In the laboratory, K2SeO4 (at 589 nm, orthorhombic, middle principal value) shows a refractive index of 1.5402.

According to lab measurements, PbAs2O6 (mean index, visible light) has a refractive index of 2.2.

According to lab measurements, Be3Al2Si6O18 (at 589 nm, beryl, yellow variety, average, along c) has a refractive index of 1.57.

According to lab measurements, Ca1.04Al2.07Si0.93O6 (at 589 nm, clinopyroxene, greatest principal value) has a refractive index of 1.73.